In the laboratory, Pd8As3 (at 470 nm, stillwaterite, R1, polished section) shows a reflectance of 51.6 %.

According to lab measurements, Ag (at 226 nm) has a reflectance of 20 %.

According to lab measurements, Lu (at 400 nm, smooth surface, 298 K) has a reflectance of 59 %.

In the laboratory, Ag3Mn2Pb4Sb7As4S24 (P21/c, at 652.3 nm, oyonite, Rmin of bireflectant section) shows a reflectance of 29.8 %.